Values from experiment

## Ga (3d, for Ga)
Experimental results
core-level binding energy: 18.7 eV

## YBa2Cu3O7 (orthorhombic, 3d5/2, for Y, 300 K)
Experimental results
core-level binding energy: 155.7 eV

## NdAsO4 (3d3/2, relative to vacuum level, for Nd)
Experimental results
core-level binding energy: 1012.6 eV

## LiNi0.45Co0.15Mn0.4O2 (R-3m, 2p3/2, Ni3+ component, for Ni)
Experimental results
core-level binding energy: 854.9 eV

## Pt (5s, for Pt)
Experimental results
core-level binding energy: 101 eV

## CaCO3 (2s, for O)
Experimental results
core-level binding energy: 23 eV

## Ba0.9Ca0.1MnO3 (powder, 2H hexagonal perovskite, Mn 2p3/2, surface Mn(III) component; minor secondary phases present, for Mn)
Experimental results
core-level binding energy: 641.3 eV

## Si ((100) face, 2p1/2, for Si)
Experimental results
core-level binding energy: 100.31 eV

## KI (2s, for K)
Experimental results
core-level binding energy: 378 eV

## Si (2p, for Si)
Experimental results
core-level binding energy: 99 eV

## ZnS (3d, for Zn)
Experimental results
core-level binding energy: 10.4 eV

## U (6s, for U)
Experimental results
core-level binding energy: 44.5 eV

## LiMn2O4 (Fd-3m, powder, cubic spinel, Mn 2p3/2, Mn4+ component from peak fitting, for Mn)
Experimental results
core-level binding energy: 643.76 eV

## V2O5 (2p3/2, for V)
Experimental results
core-level binding energy: 517 eV

## Si (2s, relative to Fermi level, for Si)
Experimental results
core-level binding energy: 149.8 eV

## NaNbO3 (Pmc21, powder, orthorhombic, 3d3/2, for Nb)
Experimental results
core-level binding energy: 209.4 eV